Values from experiment

[measured] Mo (bcc): cohesive energy = 6.88 eV per atom
[measured] Nb (enthalpy of atomisation at 298 K, 298 K): cohesive energy = 7.6971 eV per atom
[measured] Ge (diamond, sublimation enthalpy at 298 K, 298 K): cohesive energy = 3.907 eV per atom
[measured] Si (heat of sublimation, approximate): cohesive energy = 4.6 eV per atom
[measured] WI4: cohesive energy = 2.68 eV per atom
[measured] Cu (sublimation enthalpy): cohesive energy = 3.54 eV per atom
[measured] I (standard enthalpy of atomization, 298 K): cohesive energy = 1.107 eV per atom
[measured] S (enthalpy of atomisation at 298.15 K, 298.15 K): cohesive energy = 2.8896 eV per atom
[measured] Ne (solid, 0 K): cohesive energy = 0.0216 eV per atom
[measured] Ni (sublimation enthalpy): cohesive energy = 4.45 eV per atom
[measured] Ar (solid, latent heat of vaporization of solid at 0 K, 0 K): cohesive energy = 0.08022 eV per atom
[measured] Zn (sublimation energy): cohesive energy = 1.35 eV per atom